Experiment gives Cu (standard enthalpy of atomisation) a cohesive energy of 337.4 kJ/mol.
Experiment gives Ta (Im-3m, bcc, standard enthalpy of atomization, 298 K) a cohesive energy of 782 kJ/mol.
Experiment gives Re (atomization enthalpy at 298 K, 298 K) a cohesive energy of 770 kJ/mol.
Experiment gives Ca a cohesive energy of 178 kJ/mol.
Experiment gives W (enthalpy of atomization at 298 K, 298 K) a cohesive energy of 850 kJ/mol.
Experiment gives Tl (enthalpy of atomization at 25 C, 298 K) a cohesive energy of 182 kJ/mol.
Experiment gives Na (sublimation enthalpy to atoms at 298 K, 298 K) a cohesive energy of 108.16 kJ/mol.
Experiment gives Ca (atomisation enthalpy at 298 K, from the element's standard state, 298 K) a cohesive energy of 178.2 kJ/mol.
Experiments find that Rb (sublimation enthalpy) has a cohesive energy of 82 kJ/mol.
Experiment gives Ir (atomisation enthalpy at 298 K, 298 K) a cohesive energy of 665.3 kJ/mol.
Experiment gives Sb (atomisation enthalpy at 25 C, 298 K) a cohesive energy of 264.4 kJ/mol.
Experiment gives KCl a cohesive energy of 656 kJ/mol.